UAl₂Si₂ has no gap: it is a metal.

It takes around 4.7 eV to lift an electron across the gap of SrLiAl₃N₄.